composition	heat capacity (experimental) [J/(mol K)]
CoO (298 K)	52.71
Li2O2 (298 K)	70.6
Cu (rounded mean value near room temperature, 298 K)	23.5
Ni3Sn (290 to 373 K)	101
CaZrTi2O7 (zirconolite, 298.15 K)	211.9
CrSi (P213, B20, 298 K)	45.2
MnCO3 (R-3c, rhodochrosite, 298 K)	81.5
MgSiO3 (perovskite, 300 K)	80.6
TaB2 (P6/mmm, hexagonal, 298 K)	48.1
Y3Al5O12 (Ia-3d, garnet, Ce-doped, approximate)	350
Te (hexagonal, 298 K)	25.1
Sm (rhombohedral, 273 K)	27.1
W (293 K)	23
Co (mean over range, 273 to 373 K)	25.9
Zr (mean over the range, 273 to 373 K)	25.5
Cu (Fm-3m, fcc)	23.94
Ag (Fm-3m, fcc, 273 K)	25
Fe2O3 (298 K)	103.7
As2S3 (orpiment, 298 K)	116.2
Au (normal conditions)	25.5
Yb (298 K)	26.8
WO3 (298.15 K)	79.7
SiC (mean over range, 276 to 317 K)	27.2
SrBr2 (298.15 K)	76.9
HgO (red, 298 K)	44.1
Cu	24.15
Zn (mean over range, 273 to 373 K)	25.8
AgI (298.15 K)	56.4
Al	24.69
B (R-3m, β-rhombohedral, 300 K)	11.166
Mn (273 to 373 K)	27.6
Tc (hcp, 298 K)	23.5